Experimental results

## Ce2S3
Experimental results
Curie-Weiss temperature: -57 K

## Pd0.54In0.46 (Curie-Weiss fit with added temperature-independent term)
Experimental results
Curie-Weiss temperature: -9 K

## MgAl0.4Mn1.6O4 (cubic spinel)
Experimental results
Curie-Weiss temperature: -248 K

## U(SO4)2 (fit over 150-300 K)
Experimental results
Curie-Weiss temperature: -110 K

## CrS (approximate, fit above 560 K)
Experimental results
Curie-Weiss temperature: -800 K

## CeGa2 (P6/mmm, AlB2 type, fit above about 73 K)
Experimental results
Curie-Weiss temperature: -18 K

## Dy3Ga5O12 (Ia-3d, garnet, liquid-helium temperature fit with constant term 0.1 emu/mol)
Experimental results
Curie-Weiss temperature: -0.1 K

## Er1.2Ba0.8CuO4 (oxygen content 4-delta)
Experimental results
Curie-Weiss temperature: -14 K

## Gd2O2Bi (polycrystal)
Experimental results
Curie-Weiss temperature: -25 K

## Cs3CoCl5 (Curie-Weiss fit with temperature-independent term, 0.1 T, along c, 30 to 300 K)
Experimental results
Curie-Weiss temperature: 3.98 K

## GdBa2Cu3O7 (oxygen content 6+delta)
Experimental results
Curie-Weiss temperature: -6 K

## Fe(NH4)2(SO4)2(H2O)6
Experimental results
Curie-Weiss temperature: 2 K